Researchers measured NH4ReO4 (298 K) and found that its standard entropy is 55.6 cal/(mol K).